Experimental results

formula	melting point (experimental) [°C]
Nb3Ge2 (incongruent, peritectic; homogeneity range 40-43 at.% Ge)	2040
SnSe (orthorhombic)	874
Ti (Im-3m, β (bcc))	1670
Pb3SeO5 (incongruent)	740
YCrO3	2290
Al2O3 (R-3c, corundum, ruby, 0.05 wt% Cr2O3)	2040
Bi2S3 (bismuthinite)	747
CoSi2 (congruent)	1326
Ag8GeS6 (congruent)	940
MoOCl3	302
Nb2O5	1512
BaI2 (Pnma, C23)	711
K2Si2O5	1030
RuO4 (yellow)	25
MgZn2	595
TiIr (maximum of the solid solution at 50% Ir)	2140